Laboratory data

[measured] NaAlSi3O8 (albite): density = 2.6 g/cm³
[measured] (Mg0.92Fe0.075)2SiO4 (olivine, 298 K): density = 3.3 g/cm³
[measured] KBr (298 K): density = 2.7 g/cm³
[measured] OsF6: density = 4.1 g/cm³
[measured] NaAlSi2O6 (jadeite): density = 3.2 g/cm³
[measured] AuSb2 (aurostibite): density = 10 g/cm³
[measured] KAlSiO4 (P63, kalsilite, calculated from X-ray cell): density = 2.6 g/cm³
[measured] Zn2AsO4OH (Pnnm, adamite, calculated from X-ray cell): density = 4.4 g/cm³
[measured] HfSiO4 (I41/amd, zircon type (hafnon), synthetic): density = 7 g/cm³
[measured] Pb (polycrystal, specific gravity, 298 K): density = 11 g/cm³
[measured] Fe2TiO5 (pseudobrookite): density = 4.4 g/cm³
[measured] Ru (close-packed hexagonal): density = 12 g/cm³
[measured] Cu2Pb5(SO4)3(CO3)(OH)6 (caledonite, experimental): density = 5.8 g/cm³
[measured] CeCl3(H2O)7: density = 2.2 g/cm³
[measured] SiO2 (amorphous, quartz amorphised by shock wave): density = 2.2 g/cm³
[measured] UO2 (Fm-3m, fluorite, theoretical density): density = 11 g/cm³
[measured] Ba5(PO4)3Cl (P63/m, alforsite, apatite type): density = 4.8 g/cm³
[measured] Sb (293 K): density = 6.8 g/cm³
[measured] SnI2Br2: density = 3.6 g/cm³
[measured] Hg3S2F2 (I213, powder): density = 8.6 g/cm³
[measured] ThO2 (thorianite): density = 9.9 g/cm³
[measured] Ag8SnSe6 (theoretical density from X-ray cell): density = 7.1 g/cm³
[measured] PtIn2 (damiaoite): density = 11 g/cm³
[measured] C (cliftonite (hexagonal)): density = 2.3 g/cm³
[measured] SiO2 (amorphous, given as specific gravity): density = 2.2 g/cm³
[measured] LiNaMn8Si10O28(OH)2 (nambulite): density = 3.5 g/cm³
[measured] CaFeSi2O6 (hedenbergite, relative density of natural mineral): density = 3.5 g/cm³
[measured] Al2Cu (I4/mcm, tetragonal): density = 4.3 g/cm³
[measured] Ni2FeBO5 (bonaccordite, orthorhombic): density = 5.2 g/cm³
[measured] MoB2: density = 7.9 g/cm³
[measured] Fe (Im-3m, bcc, calculated from X-ray cell): density = 7.9 g/cm³
[measured] CdGa2S4 (tetragonal chalcopyrite type, calculated from lattice parameters): density = 4 g/cm³